[lab-measured] K2Cr2O7: melting point = 397 °C
[lab-measured] Ta5Si: melting point = 2510 °C
[lab-measured] CdSnP2 (I-42d, chalcopyrite, incongruent, peritectic to CdP2 and liquid Sn, approximate): melting point = 570 °C
[lab-measured] K2PdCl4: melting point = 524 °C
[lab-measured] Na4B2O5: melting point = 625 °C
[lab-measured] Tl2WO4: melting point = 609 °C
[lab-measured] YbGeSe3 (incongruent): melting point = 640 °C
[lab-measured] Pd2.65As (incongruent (peritectic)): melting point = 745 °C
[lab-measured] Cu (99.95% commercial purity): melting point = 1084.5 °C
[lab-measured] Pb3(AsO4)2: melting point = 1042 °C
[lab-measured] AgPO3: melting point = 482 °C
[lab-measured] GeSb4Te7: melting point = 607 °C
[lab-measured] HfB (incongruent): melting point = 2100 °C
[lab-measured] CaFe2O4: melting point = 1250 °C
[lab-measured] ZnGeP2 (polycrystal): melting point = 1025 °C
[lab-measured] Na3PO4 (γ, cubic): melting point = 1583 °C